Researchers measured CeOs4Sb12 (skutterudite, SDW-like, q = (1,0,0), zero field) and found that its magnetic order is antiferromagnetic. Researchers measured MnF3 (C2/c, monoclinic, distorted VF3 type, A-type) and found that its magnetic order is antiferromagnetic. When Mn0.75Cu0.25 (γ (tetragonal, fct)) is measured, the magnetic order is antiferromagnetic. When NiCl2(H2O)4 is measured, the magnetic order is antiferromagnetic. Researchers measured Cr3S4 (C2/m, Cr3S4 type) and found that its magnetic order is antiferromagnetic. When Fe2O3 (α (hematite)) is measured, the magnetic order is antiferromagnetic. Researchers measured GdMnO3 (Pnma, orthorhombic perovskite, A-type) and found that its magnetic order is antiferromagnetic. Researchers measured CeAl2 (Laves phase) and found that its magnetic order is antiferromagnetic. Researchers measured Nd (P63/mmc, dhcp, complex structure) and found that its magnetic order is antiferromagnetic. When CeRh0.25Pd0.75Sn (P-62m, polycrystal, ZrNiAl type) is measured, the magnetic order is antiferromagnetic. When Rb2Co0.5Ni0.5F4 (I4/mmm, K2NiF4 type) is measured, the magnetic order is antiferromagnetic. When Ba2FeF6 (I4/mmm) is measured, the magnetic order is antiferromagnetic. Researchers measured TbNi4B (1.6 K) and found that its magnetic order is ferrimagnetic. When MnTe (hexagonal layer) is measured, the magnetic order is antiferromagnetic. Researchers measured GdBi (Fm-3m, NaCl type) and found that its magnetic order is antiferromagnetic. Researchers measured MnTe0.8Se0.2 (P63/mmc, NiAs type) and found that its magnetic order is antiferromagnetic. When Fe2O3 (α, hematite, below Morin transition at 260 K; weakly ferromagnetic (canted) above) is measured, the magnetic order is antiferromagnetic. Researchers measured LaCoO3 (film, tensile-strained epitaxial film on LSAT(110)) and found that its magnetic order is ferrimagnetic. When Ni(NO3)2(H2O)2 is measured, the magnetic order is antiferromagnetic. Researchers measured Fe4(Fe(CN)6)3 (Prussian Blue, hydrated compound) and found that its magnetic order is ferromagnetic. When EuMnO3 (orthorhombic perovskite, A-type) is measured, the magnetic order is antiferromagnetic. Researchers measured Fe0.45Mn0.50Al0.05 (Fm-3m, powder, fcc, disordered alloy) and found that its magnetic order is antiferromagnetic. Researchers measured Ca2RuO4 (G-type) and found that its magnetic order is antiferromagnetic. Researchers measured CeRh2Si2 (I4/mmm, ThCr2Si2 type) and found that its magnetic order is antiferromagnetic. When PtCo (disordered fcc) is measured, the magnetic order is ferromagnetic. Researchers measured Fe3O4 (magnetite, spinel type) and found that its magnetic order is ferrimagnetic. Researchers measured TiFe2O4 (Fd-3m, spinel) and found that its magnetic order is antiferromagnetic. When KCrF3 (O'-orthorhombic perovskite, A-type order) is measured, the magnetic order is antiferromagnetic. When UPt3 (long-range order below 20 mK) is measured, the magnetic order is antiferromagnetic. When K2ReBr6 (powder, type 1 order) is measured, the magnetic order is antiferromagnetic. When ErRh4B4 (re-entrant superconductor, sinusoidally modulated just below ordering temperature) is measured, the magnetic order is ferromagnetic. Researchers measured NaCrSe2 (rhombohedral) and found that its magnetic order is antiferromagnetic.